| composition | density [g/cm³], experimental |
|---|---|
| NaNO2 (given as specific gravity) | 2.2 |
| TiO2 (tetragonal) | 4.3 |
| Ce (Fm-3m, γ, fcc, 293 K) | 6.8 |
| Ti (printed as specific gravity) | 4.5 |
| SiO2 (P42/mnm, stishovite, ambient conditions) | 4.3 |
| Mg0.9698Li0.0302 (hexagonal, 298 K) | 1.7 |
| Zr41Ti14Cu12.5Ni10Be22.5 (amorphous) | 6.1 |
| W | 19 |
| LuRu4B4 (I41/acd) | 10 |
| VN (fcc) | 6.1 |
| Dy (hcp) | 8.6 |
| (NH4)2CeF6 (Pbcn, X-ray density) | 3 |
| Cu(UO2)2(AsO4)2(H2O)12 (P4/nnc, zeunerite) | 3.4 |
| NpSi2 | 9.1 |
| Co2Ge3S3 (R3, directly measured density) | 5.5 |
| Ag0.926Cr0.926Sn1.074S4 (cubic, X-ray density from lattice parameter) | 4.7 |